According to lab measurements, ScVSe2O8 (β, P21/c setting) has a monoclinic angle β of 92.279 °.

According to lab measurements, BaMnAlF7 (BaMnGaF7 type) has a monoclinic angle β of 91.52 °.

According to lab measurements, Li2SO4 (monoclinic) has a monoclinic angle β of 107.9 °.

In the laboratory, Zn4(P2S6)3 (monoclinic) shows a monoclinic angle β of 122.28 °.

In the laboratory, Na2Fe5(Si4O11)2(OH)2 (riebeckite) shows a monoclinic angle β of 104 °.

According to lab measurements, CaC2 (CaC2-III, monoclinic) has a monoclinic angle β of 96.3 °.

In the laboratory, Na3Zr2Si2PO12 (powder, monoclinic NASICON, 293 K) shows a monoclinic angle β of 124.09 °.

In the laboratory, Li4CdSn2S7 (monoclinic) shows a monoclinic angle β of 93.904 °.

According to lab measurements, LiAlSi4O10 (petalite) has a monoclinic angle β of 113.01 °.

In the laboratory, Na5W3O9F5 (chiolite type, monoclinic, detwinned crystal) shows a monoclinic angle β of 90.82 °.

According to lab measurements, (Fe0.76Zn0.24)3(PO4)2 (sarcopside) has a monoclinic angle β of 91.12 °.

According to lab measurements, Hg3AsSbS3 (tvalchrelidzeite) has a monoclinic angle β of 91.845 °.

According to lab measurements, ZnYb4S7 (monoclinic) has a monoclinic angle β of 105 °.

In the laboratory, YbP5O14 (type II) shows a monoclinic angle β of 91.25 °.

In the laboratory, Yb2GeS4 (monoclinic) shows a monoclinic angle β of 107.9 °.

According to lab measurements, GdBr3(H2O)6 (monoclinic) has a monoclinic angle β of 93.43 °.